In the laboratory, Fe3O4 (inverse spinel, approximate value, 290 K) shows a saturation magnetisation of 0.6 T.
In the laboratory, Fe80B20 (amorphous, spontaneous polarisation, metallic glass, 298 K) shows a saturation magnetisation of 1.6 T.
In the laboratory, EuO (maximum (low-temperature limit) value) shows a saturation magnetisation of 2.4 T.
According to lab measurements, MnSb (298 K) has a saturation magnetisation of 0.89 T.
According to lab measurements, Sm2Fe17N3 (rhombohedral) has a saturation magnetisation of 1.6 T.
According to lab measurements, Bi0.45Y2.55Fe4GaO12 (film) has a saturation magnetisation of 0.031 T.
In the laboratory, Y2Co17 (hexagonal, 298 K) shows a saturation magnetisation of 1.3 T.
According to lab measurements, Fe0.66Co0.34 (35% Co, taken as weight percent) has a saturation magnetisation of 2.5 T.